| formula | thermal conductivity [W/(m K)], experimental |
|---|---|
| C (Fd-3m, polycrystal, diamond) | 800 |
| Ge (near room temperature) | 60 |
| Ni (Fm-3m, fcc, 298 K) | 91 |
| WSe2 (two-dimensional sample, in the basal plane, 298 K) | 40 |
| Li (80 K) | 120 |
| Cu (1200 K) | 339 |
| ThO2 (sample density 9.1 g/cm3, 800 K) | 4.7 |
| Na0.99Ca0.01Al1.01Si2.99O8 (albite, 298 K) | 2.3 |
| Bi2Se3 (in the basal plane, 300 K) | 2.5 |
| AlAs0.56Sb0.44 (film, lattice-matched to InP, 300 K) | 4.2 |
| Re (P63/mmc, A3, 293 K) | 46 |
| MgO (500 K) | 32 |
| C (monolayer, graphene, single layer supported on SiO2, in the basal plane, 298 K) | 600 |
| Al2O3 (R-3c, ruby, ruby, 0.05 wt% Cr, 273 K) | 46 |
| Ta | 55 |
| AlN (473 K) | 170 |